Measured properties

[experimental] Mn1.42Fe1.58O4: Curie temperature = 222 °C